Laboratory data

According to lab measurements, UB4 (tetragonal) has a melting point of 2495 °C.
According to lab measurements, Ho4GeSe8 (congruent) has a melting point of 1100 °C.